Values from experiment

[measured] Al2O3 (film, 2p, in passive film on Ni superalloy, for Al): core-level binding energy = 74 eV
[measured] Tl (5d5/2, for Tl): core-level binding energy = 12 eV
[measured] Tc (3p1/2, for Tc): core-level binding energy = 445 eV
[measured] Al (L2,3 (2p), for Al): core-level binding energy = 73 eV
[measured] Si (2s, relative to Fermi level, for Si): core-level binding energy = 149.8 eV
[measured] Re2O7 (4f7/2, referenced to C 1s = 284.6 eV, for Re): core-level binding energy = 46.4 eV
[measured] NiO (film, 2p3/2 main component, film deposited at 10.7% O2, C 1s at 284.8 eV, for Ni): core-level binding energy = 854.11 eV
[measured] Cu (2p3/2, Al Kα source, for Cu): core-level binding energy = 932.63 eV
[measured] Sc (2p1/2, for Sc): core-level binding energy = 407 eV
[measured] KI (2p3/2, for K): core-level binding energy = 292.8 eV
[measured] C (diamond, 1s, approximate, for C): core-level binding energy = 285 eV
[measured] Al2O3 (1s, for O): core-level binding energy = 531.4 eV